formula	density (lab-measured) [g/cm³]
CsZnPrTe3 (orthorhombic, calculated from X-ray cell, 153 K)	5.4